Reported measurements

[lab-measured] Pb5(VO4)3Cl (at 589 nm, apatite, in the basal plane): refractive index = 2.416
[lab-measured] CdS (at 3390 nm, hexagonal 6mm, along c): refractive index = 2.292
[lab-measured] NaAgS2O3(H2O) (at 589 nm, greatest principal value): refractive index = 1.74
[lab-measured] P4O10 (at 589 nm, hexagonal (H form), along c): refractive index = 1.471
[lab-measured] As40S50Se10 (amorphous, at 1550 nm): refractive index = 2.49
[lab-measured] Al2O3: refractive index = 1.7
[lab-measured] CdGeAs2 (I-42d, at 10000 nm, chalcopyrite, in the basal plane): refractive index = 3.5078
[lab-measured] ZnAl2O4 (Fd-3m, at 589 nm, spinel): refractive index = 1.782
[lab-measured] Al2(PO4)(VO4)(H2O)6 (at 589 nm, metaschoderite, middle principal value): refractive index = 1.604
[lab-measured] Cr3Si (film, at 619.9 nm, polycrystalline film): refractive index = 1.375
[lab-measured] GeTe (polycrystal, zero-frequency limit, electronic part only, 298 K): refractive index = 6
[lab-measured] YAlO3 (at 589 nm, orthorhombic, least principal value): refractive index = 1.938
[lab-measured] K2Cr2O7 (P-1, at 589 nm, α, greatest principal value): refractive index = 1.8197
[lab-measured] LiNbO3 (at 577 nm, in the basal plane): refractive index = 2.31
[lab-measured] KAl3Si3O10(OH)2 (at 589 nm, muscovite, natural rose variety, trace Mn, greatest principal value): refractive index = 1.592
[lab-measured] CdS (at 589 nm, greenockite, along c): refractive index = 2.529